{"formula": "SrN6", "source": "lab-measured", "formation enthalpy [kJ/mol]": 6.8}
{"formula": "LaTe (298 K)", "source": "lab-measured", "formation enthalpy [kJ/mol]": -279.2}
{"formula": "RbH", "source": "lab-measured", "formation enthalpy [kJ/mol]": -56}
{"formula": "BaO2 (tetragonal)", "source": "lab-measured", "formation enthalpy [kJ/mol]": -644}